| composition | monoclinic angle β [°], measured |
|---|---|
| Mg(NO3)2(H2O)6 (nitromagnesite) | 93 |
| Na9Sm(Si2Se6)2 (monoclinic) | 107.2 |